Reported measurements

[experimental] CuBiS2 (emplectite, given as specific gravity, 298 K): density = 6.38 g/cm³
[experimental] KAg(CN)2 (P-31c, trigonal (F5_10)): density = 2.364 g/cm³